Values from experiment

- CsNiF3 (ferromagnetic chains coupled antiferromagnetically below 2.61 K): magnetic order (experimental) antiferromagnetic
- GdCo11.5Fe0.5B6 (4 K): magnetic order (experimental) ferrimagnetic
- Ca2RuO4: magnetic order (experimental) antiferromagnetic
- Cr0.3Pt0.7 (Pm-3m, Cu3Au type, 298 K): magnetic order (experimental) ferrimagnetic
- Fe2O3 (haematite (α), bulk, weakly ferromagnetic at 295 K, 12 K): magnetic order (experimental) antiferromagnetic
- DyCo4B: magnetic order (experimental) ferrimagnetic
- Cr0.5Cu0.5PS3: magnetic order (experimental) antiferromagnetic
- Rb(Zn0.83Li0.10Mn0.07)4As3: magnetic order (experimental) ferromagnetic
- MnO2 (MnF2 type, helical spin configuration, incommensurate pitch): magnetic order (experimental) antiferromagnetic
- BaMnF4 (canted, weak ferromagnet): magnetic order (experimental) antiferromagnetic
- UNiGa (P-62m, ZrNiAl type, zero field): magnetic order (experimental) antiferromagnetic
- LaTiO3 (Pnma, distorted perovskite, GdFeO3-type, G-type): magnetic order (experimental) antiferromagnetic
- Fe0.704Pd0.296 (polycrystal, as-spun ribbon, fct martensite and fcc austenite coexisting): magnetic order (experimental) ferromagnetic
- Nd0.5Sr0.5MnO3 (charge-ordered state below about 150 K, zero field): magnetic order (experimental) antiferromagnetic
- Dy3Al5O12 (garnet): magnetic order (experimental) antiferromagnetic
- TbCu2Si2: magnetic order (experimental) antiferromagnetic
- EuSe (below 2 K, zero field): magnetic order (experimental) antiferromagnetic
- MnFe2O4 (inverse spinel): magnetic order (experimental) ferrimagnetic
- Mn3Sn (noncollinear): magnetic order (experimental) antiferromagnetic
- Cr (Im-3m, bcc, incommensurate spin density wave): magnetic order (experimental) antiferromagnetic
- Na5Cr3F14 (chiolite type): magnetic order (experimental) ferrimagnetic
- La(Fe0.86Al0.14)13 (crystalline compound, ambient pressure): magnetic order (experimental) ferromagnetic
- Sm2Fe17N3: magnetic order (experimental) ferromagnetic
- BiFeO3 (R3c, perovskite, spiral): magnetic order (experimental) antiferromagnetic